Laboratory data

- SiO2 (quartz, isotropic average computed from measured single-crystal stiffnesses, natural quartz, 298 K): shear modulus (measured) 46.9 GPa
- UO2: shear modulus (measured) 85 GPa
- Ag (polycrystal, fcc): shear modulus (measured) 28 GPa
- BaO (298 K): shear modulus (measured) 36 GPa
- Pb: shear modulus (measured) 5.3779 GPa
- LaFe4Sb12 (Im-3, skutterudite, 99% dense, 298 K): shear modulus (measured) 57 GPa
- Lu (hcp): shear modulus (measured) 27.2 GPa
- Cu0.729Al0.043Zn0.228 (solid solution): shear modulus (measured) 40.5 GPa
- KAlSi3O8 (orthoclase): shear modulus (measured) 24.2 GPa
- Cu (polycrystal): shear modulus (measured) 43.6 GPa
- KCoF3 (Pm-3m, perovskite, Hill average of measured single-crystal constants, 298 K): shear modulus (measured) 36.92 GPa
- GaN (isotropic average): shear modulus (measured) 120 GPa
- ZrO2 (ceramic): shear modulus (measured) 80 GPa
- Al (typical value): shear modulus (measured) 26 GPa
- Zr (P63/mmc, hcp): shear modulus (measured) 35 GPa
- Au (Voigt average from single-crystal elastic constants): shear modulus (measured) 31 GPa
- Ni (Fm-3m, fcc): shear modulus (measured) 70 GPa
- NaCl: shear modulus (measured) 14.9 GPa
- Ni (300 K): shear modulus (measured) 71.59 GPa
- TaC (Fm-3m, B1, 300 K): shear modulus (measured) 220 GPa
- CsI (Pm-3m): shear modulus (measured) 7.3 GPa
- MgO (Fm-3m, rock salt, Hill average of single-crystal elastic constants, 298 K): shear modulus (measured) 130.84 GPa
- Nb (Im-3m, bcc): shear modulus (measured) 40 GPa
- BaSO4 (barite): shear modulus (measured) 22.8 GPa
- Fe (polycrystal, α): shear modulus (measured) 82.38 GPa
- Mo (Im-3m, bcc): shear modulus (measured) 123 GPa
- Ir (cubic, 298 K): shear modulus (measured) 222.79 GPa
- MgO (computed from measured single-crystal elastic constants, along [110], 298 K): shear modulus (measured) 121.9 GPa
- Pt (polycrystal): shear modulus (measured) 59.84 GPa
- CsBr (Pm-3m, polycrystal, CsCl structure, Voigt-Reuss-Hill average of single-crystal constants, 298 K): shear modulus (measured) 8.85 GPa
- GeSe2 (amorphous): shear modulus (measured) 11 GPa
- Cu (typical commercial-purity value): shear modulus (measured) 45 GPa